formula & method & resistivity [μΩ cm] \\
\hline
U (β, 973 K) & experiment & 55.5 \\
Bi (295 K) & experiment & 116.1 \\
Al (ideally pure element, intrinsic part, 150 K) & experiment & 1.06 \\
Os (residual resistivity subtracted, 273 K) & experiment & 8.3 \\
Pd (annealed, average of recent values, 293 K) & experiment & 10.8 \\
Pt (195 K) & experiment & 6.7 \\
Ag (100 K) & experiment & 0.4181 \\
Pt (bulk) & experiment & 10 \\
Na (conductivity, 198 K) & experiment & 2.8 \\
Mg (along c, 298 K) & experiment & 3.48 \\
Po (R-3m, β, simple rhombohedral, 273 K) & experiment & 44 \\
Nb (bcc, 293 K) & experiment & 14.8 \\